Ti2AlC (298 K) was studied experimentally, and its thermal conductivity equals 33 W/(m K).
As measured, Se (amorphous, 150 K) is found to have a thermal conductivity of 0.2 W/(m K).
KCl (at either 0 C or 20 C, 273 to 293 K) was studied experimentally, and its thermal conductivity equals 7.1 W/(m K).
AlN (ceramic, 298 to 573 K) was studied experimentally, and its thermal conductivity equals 140 W/(m K).
CaSO4(H2O)2 (gypsum, along principal axis I in (010)) was studied experimentally, and its thermal conductivity equals 2.5 W/(m K).
As measured, Fe (500 K) is found to have a thermal conductivity of 60 W/(m K).
BeO (substrate) was studied experimentally, and its thermal conductivity equals 250 W/(m K).
B (973.2 K) was studied experimentally, and its thermal conductivity equals 10 W/(m K).
Ta (373 K) was studied experimentally, and its thermal conductivity equals 55 W/(m K).
VC (cubic face-centered) was studied experimentally, and its thermal conductivity equals 39 W/(m K).
As measured, Pt is found to have a thermal conductivity of 74 W/(m K).
As measured, TiN is found to have a thermal conductivity of 29 W/(m K).
MnF2 (along a, 150 K) was studied experimentally, and its thermal conductivity equals 16 W/(m K).
As measured, Ga2O3 (β, Mg doped, insulating, along [001], 298 K) is found to have a thermal conductivity of 21 W/(m K).
As measured, C (amorphous, sp3 amorphous carbon, approximate value; bulk, synthesised at high pressure) is found to have a thermal conductivity of 30 W/(m K).
Ni (273 to 373 K) was studied experimentally, and its thermal conductivity equals 88 W/(m K).